Measured properties

## Mn2O3 (R-3c, corundum)
Experimental results
unit cell: a = 5.04 Å, c = 14.12 Å

## Zn3AsI3 (cubic)
Experimental results
unit cell: a = 6.006 Å

## EuHBr (P4/nmm, matlockite type (PbFCl))
Experimental results
unit cell: a = 4.196 Å, c = 7.22 Å

## MgCuAl (P63/mmc, C36)
Experimental results
unit cell: a = 5.102 Å, c = 16.76 Å

## Be2Ti (Fd-3m, C15 (Cu2Mg type))
Experimental results
unit cell: a = 6.435 Å

## V5Fe4Si4 (δ, tetragonal)
Experimental results
unit cell: a = 8.88 Å, c = 8.67 Å

## CoFeCrO4 (Fd-3m, cubic spinel, 298 K)
Experimental results
unit cell: a = 8.35 Å

## Li3.05Nd3Te1.95Sb0.05O12 (Ia-3d, polycrystal, garnet)
Experimental results
unit cell: a = 12.556 Å

## Ni75Al22W3 (Pm-3m, L1_2, homogenized and aged, 293 K)
Experimental results
unit cell: a = 3.589 Å

## Pb7As9S20 (rathite I)
Experimental results
unit cell: a = 25.1 Å, b = 7.91 Å, c = 8.46 Å

## U2N3 (Ia-3, Mn2O3 type)
Experimental results
unit cell: a = 10.678 Å

## Cs2AgYbCl6 (Fm-3m, elpasolite (cubic K2NaAlF6 type))
Experimental results
unit cell: a = 10.644 Å

## Pd2Al3 (P-3m1, Ni2Al3 type)
Experimental results
unit cell: a = 4.216 Å, c = 5.166 Å

## Bi12(Bi0.67Zn0.33)O19.33 (I23, sillenite type)
Experimental results
unit cell: a = 10.207 Å

## KAl4(AsO4)3(OH)4(H2O)6.5 (P-43m, alumopharmacosiderite)
Experimental results
unit cell: a = 7.745 Å

## PbMg0.25Mn0.25W0.5O3 (monoclinic perovskite, pseudotetragonal perovskite subcell)
Experimental results
unit cell: a = 4.101 Å, b = 4.052 Å

## Na3Rb(MoO4)2(H2O)9 (P63/m)
Experimental results
unit cell: a = 9.648 Å, c = 12.157 Å

## Mg2NiH4 (low-temperature monoclinic)
Experimental results
unit cell: a = 12.99 Å, b = 6.39 Å, c = 6.598 Å

## Y4Al4O12 (Ia-3d, garnet)
Experimental results
unit cell: a = 11.989 Å

## ZnO (P63mc, film, wurtzite, doped with about 2.7 at.% Tb, sputtered, annealed at 900 C in Ar)
Experimental results
unit cell: a = 3.25 Å

## YbTb2S4 (I-43d, Th3P4 type)
Experimental results
unit cell: a = 8.369 Å

## PdSn3
Experimental results
unit cell: a = 6.47 Å, b = 6.5 Å, c = 17.2 Å

## AgZn (Pm-3m, β', B2, medium-temperature phase)
Experimental results
unit cell: a = 3.16 Å

## KFe11O17 (D5_6)
Experimental results
unit cell: a = 5.93 Å, c = 23.73 Å

## KC24 (stage 2, two-layer repeat)
Experimental results
unit cell: c = 17.54 Å

## PrPS4 (tetragonal)
Experimental results
unit cell: a = 10.914 Å, c = 19.361 Å

## Cu0.1005Mn0.8995 (fcc, 437 K)
Experimental results
unit cell: a = 3.717 Å

## YAl3 (BaPb3 type)
Experimental results
unit cell: a = 6.194 Å, c = 21.138 Å

## Ag0.52Ga0.52Ge0.48S2 (annealed at 450 C and quenched)
Experimental results
unit cell: a = 12.028 Å, b = 22.95 Å, c = 6.879 Å

## Sm (P63/mmc, β (hcp), high-temperature phase, above 734 C)
Experimental results
unit cell: a = 3.663 Å, c = 5.845 Å

## XeF6 (monoclinic)
Experimental results
unit cell: a = 9.33 Å, b = 10.96 Å, c = 8.95 Å

## TiS2
Experimental results
unit cell: a = 3.412 Å, c = 5.695 Å